Values from experiment

compound	Schottky barrier for electrons (experimental) [eV]
AlAs (n-type, highest reported value, with Pd, 300 K)	1
GaP (n-type, with Mg, 300 K)	1.04